Reported measurements

- Er3Ni13B2 (P6/mmm, 298 K): unit cell (measured) c = 10.9 Å
- Sm2O2SO4 (powder, orthorhombic): unit cell (measured) b = 4.082 Å
- Sn (Fd-3m, grey, diamond, 300 K): unit cell (measured) a = 6.49 Å
- VS2 (octahedral, metal-rich sample): unit cell (measured) a = 3.29 Å, c = 5.66 Å